NaH was studied experimentally, and its formation enthalpy equals -13.8 kcal/mol.
As measured, MgCl2 (298 K) is found to have a formation enthalpy of -153.2 kcal/mol.